Experimental results

- FeTiO3 (ilmenite, 298 K): formation enthalpy (experimental) -1233.3 kJ/mol
- ThSiO4 (I41/amd, thorite, 298.15 K): formation enthalpy (experimental) -2117.5 kJ/mol
- Tl2Se (tetragonal, 298 K): formation enthalpy (experimental) -93.3 kJ/mol
- UO2SO4(H2O)3.5 (298.15 K): formation enthalpy (experimental) -2901.6 kJ/mol
- Mg3(PO4)2: formation enthalpy (experimental) -3790 kJ/mol
- NiF2 (TiO2 type): formation enthalpy (experimental) -651 kJ/mol
- K2O (cubic, 298.15 K): formation enthalpy (experimental) -363.2 kJ/mol
- CaS (Fm-3m, rocksalt, 298 K): formation enthalpy (experimental) -460.2 kJ/mol
- UO3(H2O)2 (powder, 298.15 K): formation enthalpy (experimental) -1826.1 kJ/mol
- Cs2NpCl6 (298.15 K): formation enthalpy (experimental) -1976.2 kJ/mol
- Hg2Cl2: formation enthalpy (experimental) -272.8 kJ/mol
- ScBr3 (298 K): formation enthalpy (experimental) -743.6 kJ/mol
- Tl2S (anti-CdI2 type): formation enthalpy (experimental) -97 kJ/mol
- Sr(IO3)2 (298 K): formation enthalpy (experimental) -1019.2 kJ/mol
- Ba2SiO4 (298 K): formation enthalpy (experimental) -2284.9 kJ/mol
- MnO2 (298 K): formation enthalpy (experimental) -520.3 kJ/mol
- CrO2 (tetragonal, 298 K): formation enthalpy (experimental) -582.8 kJ/mol
- MgSiO3 (Pbca, 298 K): formation enthalpy (experimental) -1546 kJ/mol
- ZnBr2 (tetragonal, 298 K): formation enthalpy (experimental) -329.7 kJ/mol
- NH4NO3 (solid): formation enthalpy (experimental) -364 kJ/mol
- KMg3(AlSi3O10)(OH)2 (phlogopite, 298.15 K): formation enthalpy (experimental) -6226.1 kJ/mol
- CaF2 (298 K): formation enthalpy (experimental) -1214 kJ/mol
- PoO2 (Fm-3m, cubic, 298.15 K): formation enthalpy (experimental) -252 kJ/mol
- LaCl3(H2O)7 (triclinic): formation enthalpy (experimental) -3165 kJ/mol